Experimental results

Researchers measured C (pyrolytic graphite, along c, 573 K) and found that its thermal conductivity is 2.8 W/(m K).
When (Ce0.2Zr0.2Hf0.2Sn0.2Ti0.2)O2 is measured, the thermal conductivity is 1.28 W/(m K).